Measured properties

composition & method & optical gap [eV] \\
\hline
As2Se1.5Te1.5 (amorphous, optical absorption edge) & experiment & 0.94 \\
MoO3 (film, CVD, annealed at 400 C, indirect allowed, Tauc plot) & experiment & 2.7 \\